## S (α-S)
Measured results
elastic constant C23: 7.95 GPa

## NaAlSi3O8 (low albite, triclinic; x2 parallel to b, x1 perpendicular to b and c)
Measured results
elastic constant C23: 5.5 GPa

## MgSO4(H2O)7 (orthorhombic, 298 K)
Measured results
elastic constant C23: 18.2 GPa

## CaB2Si2O8 (danburite, 298 K)
Measured results
elastic constant C23: 34 GPa

## La2CuO4 (orthorhombic, axis 3 normal to Cu-O planes; in-plane axes 1 and 2 not distinguished, 297 K)
Measured results
elastic constant C23: 73.1 GPa

## U
Measured results
elastic constant C23: 108 GPa

## Ba2NaNb5O15
Measured results
elastic constant C23: 52 GPa

## KB5O8(H2O)4 (orthorhombic, 293 K)
Measured results
elastic constant C23: 23.1 GPa

## BaMgF4 (293 K)
Measured results
elastic constant C23: 35.8 GPa

## Al6Si2O13 (mullite)
Measured results
elastic constant C23: 121.9 GPa

## Fe2SiO4 (700 K)
Measured results
elastic constant C23: 94.8 GPa

## KB5O8(H2O)4 (293 K)
Measured results
elastic constant C23: 23.1 GPa

## Cs2SO4 (orthorhombic, 293 K)
Measured results
elastic constant C23: 18 GPa

## Mg0.85Fe0.15SiO3 (orthopyroxene, orthopyroxene, 85% enstatite)
Measured results
elastic constant C23: 49.6 GPa

## SiO2 (coesite, 298 K)
Measured results
elastic constant C23: 36 GPa

## U (orthorhombic, adiabatic, 298 K)
Measured results
elastic constant C23: 107.6 GPa

## Fe2SiO4 (fayalite, average of four dynamical data sets, 298 K)
Measured results
elastic constant C23: 92 GPa

## U (α, orthorhombic)
Measured results
elastic constant C23: 108 GPa